Experimental results

YVO4 (tetragonal, Nd-doped laser crystal, along a) | experimental | linear thermal expansion coefficient 4.5 10⁻⁶/K
K (200 K) | experimental | linear thermal expansion coefficient 68 10⁻⁶/K
ZnO (hexagonal, along c, 298 K) | experimental | linear thermal expansion coefficient 3.2 10⁻⁶/K
La (P63/mmc, A3 (hexagonal), 273 to 298 K) | experimental | linear thermal expansion coefficient 4.9 10⁻⁶/K
KI | experimental | linear thermal expansion coefficient 43 10⁻⁶/K
Al (average value) | experimental | linear thermal expansion coefficient 24 10⁻⁶/K
Be3Al2Si6O18 (beryl) | experimental | linear thermal expansion coefficient 2 10⁻⁶/K
CsI (303 to 348 K) | experimental | linear thermal expansion coefficient 55 10⁻⁶/K